Experimental results

Experiments find that Ni0.776Fe0.224 (quenched, nominal 78.5 wt% Ni) has a saturation magnetisation of 1.07 T.

Experiment gives Ni (fcc, 4.2 K) a saturation magnetisation of 0.665 T.

Experiment gives Fe (saturation flux density, 298 K) a saturation magnetisation of 2.2 T.

Experiments find that (MnO)0.426(MgO)0.13(Fe2O3)0.444 (ceramic, sintered sphere, extrapolated to infinite field, 298 K) has a saturation magnetisation of 0.38 T.

Experiment gives GdFe5 (hexagonal, 293 K) a saturation magnetisation of 0.45 T.

Experiments find that Fe3B has a saturation magnetisation of 1.608 T.

Experiment gives Fe0.40Ni0.15Pt0.45 (P4/mmm, film, L1_0, 298 K) a saturation magnetisation of 1.24 T.

Experiment gives GdFe2 (Fd-3m, MgCu2 type, 0 K) a saturation magnetisation of 0.76 T.

Experiments find that Fe0.51Ni0.49 (composition converted from 50 wt% Ni) has a saturation magnetisation of 1.55 T.

Experiment gives Ni0.5Zn0.5Al0.8Fe1.2O4 a saturation magnetisation of 0.144 T.

Experiments find that Ni0.776Fe0.224 has a saturation magnetisation of 1.08 T.

Experiments find that Co90Fe10 has a saturation magnetisation of 2.011 T.

Experiments find that Fe73Co27 has a saturation magnetisation of 2.36 T.

Experiment gives CuFe2O4 (spinel, depends on heat treatment, 298 K) a saturation magnetisation of 0.17 T.

Experiments find that Gd0.31(Fe0.94Co0.06)0.69 (amorphous, film, evaporated film, 298 K) has a saturation magnetisation of 0.315 T.

Experiments find that Sm0.6Er0.4FeO3 (weak ferromagnetism of canted antiferromagnet, along easy axis, 298 K) has a saturation magnetisation of 0.0083 T.

Experiments find that Fe4N (film, γ′, polycrystalline film on Si(100), grown at 450 C, 298 K) has a saturation magnetisation of 1.347 T.

Experiments find that Sm1.4Gd0.6Co15Mn2 (from emu/g using estimated density, 15 kOe maximum field, 300 K) has a saturation magnetisation of 1.04 T.

Experiment gives Fe50Co50 (300 K) a saturation magnetisation of 2.5 T.

Experiments find that Ni (298 K) has a saturation magnetisation of 0.605 T.

Experiment gives HoFeO3 a saturation magnetisation of 0.0091 T.

Experiments find that Fe4N (film, γ', 91 nm polycrystalline film on Si(100), 5 K) has a saturation magnetisation of 1.742 T.

Experiments find that Ni0.802Fe0.198 (film) has a saturation magnetisation of 1 T.

Experiments find that Ni0.488Fe0.512 has a saturation magnetisation of 1.5 T.

Experiments find that SrCo2Fe16O27 (W-type hexaferrite, 300 K) has a saturation magnetisation of 0.501 T.

Experiments find that Fe96.8Si3.2 (crystalline alloy) has a saturation magnetisation of 2.04 T.

Experiment gives Co17Y2 (298 K) a saturation magnetisation of 1.27 T.

Experiments find that CrO2 (298 K) has a saturation magnetisation of 0.616 T.

Experiment gives Fe0.717Al0.283 (16 wt% Al, typical value) a saturation magnetisation of 0.8 T.

Experiments find that Ni0.702Fe0.198Rh0.1 (Fm-3m, powder, fcc, 293 K) has a saturation magnetisation of 0.93 T.

Experiment gives Y2.5Gd0.5Fe4GaO12 (film, garnet, LPE film on GGG, nominal composition, 278 K) a saturation magnetisation of 0.0176 T.

Experiment gives Mn2Sb (extrapolated from 190-790 Oe) a saturation magnetisation of 0.385 T.